Values from experiment

[measured] InSe (293 K): band gap = 1.19 eV
[measured] Se (approximate value): band gap = 1.95 eV
[measured] PbS (90 K): band gap = 0.33 eV
[measured] InSb (zero-temperature gap Eg0): band gap = 0.23 eV